Reported measurements

Hf (293 K) by measurement -> density 13 g/cm³
UO2 (theoretical density, 298 K) by measurement -> density 11 g/cm³
Li1.22Ag0.78ZnSnS4 (orthorhombic, calculated from X-ray cell) by measurement -> density 3.8 g/cm³
Al2O3 (ruby, rounded value) by measurement -> density 4 g/cm³
Cs (Im-3m, bcc, 273 K) by measurement -> density 1.9 g/cm³
Ho20Ru4I28 (P-43m, X-ray density, 293 K) by measurement -> density 6.6 g/cm³
CsBr (295 K) by measurement -> density 4.4 g/cm³
NaKCO3(H2O)6 (288 to 298 K) by measurement -> density 1.6 g/cm³
Lu3Al5O12 (Ia-3d, Ce3+-activated phosphor) by measurement -> density 6.7 g/cm³
ThO2 (theoretical density) by measurement -> density 9.9 g/cm³
UO2 (cubic, theoretical (fully dense)) by measurement -> density 11 g/cm³
Na2Zr(PO4)(CO3)(OH)(H2O)2 (C2/m, voggite, measured specific gravity) by measurement -> density 2.7 g/cm³
H2O (ice, solid at melting point) by measurement -> density 0.92 g/cm³
Na4CdGe2S7 (monoclinic, calculated from X-ray cell) by measurement -> density 2.9 g/cm³
UB4 by measurement -> density 9.4 g/cm³
Lu2Si2O7 (C2/m, thortveitite, Ce-doped) by measurement -> density 6.2 g/cm³